Take the band gap of CuGaSnSe₄ to be about 1.42 eV. CuScO₂ is a wide-gap material with a band gap of 3.5 eV.